{"formula": "Sr2FeMoO6 (approximate value)", "source": "measured", "Curie temperature [K]": 420}
{"formula": "Nd1.1Fe4B4", "source": "measured", "Curie temperature [K]": 13}
{"formula": "CoPt (P4/mmm, L1_0, ordered)", "source": "measured", "Curie temperature [K]": 730}
{"formula": "Mn1.08Bi (quenched high-temperature phase (QHTP), quenched, metastable)", "source": "measured", "Curie temperature [K]": 440}
{"formula": "EuB6 (early study, single transition seen)", "source": "measured", "Curie temperature [K]": 13}
{"formula": "Co2MnSn (Fm-3m, L2_1)", "source": "measured", "Curie temperature [K]": 829}
{"formula": "Ni2MnGa (L21)", "source": "measured", "Curie temperature [K]": 374}
{"formula": "MnNi3 (ordered)", "source": "measured", "Curie temperature [K]": 750}
{"formula": "La0.7Ca0.3MnO3 (film, epitaxial film 170 nm thick on LaAlO3)", "source": "measured", "Curie temperature [K]": 225}
{"formula": "LaMn2Si2 (I4/mmm, ThCr2Si2 type)", "source": "measured", "Curie temperature [K]": 303}
{"formula": "ZrZn2", "source": "measured", "Curie temperature [K]": 30}
{"formula": "FePt3 (film, chemically disordered, approximate, disordered by ion irradiation)", "source": "measured", "Curie temperature [K]": 400}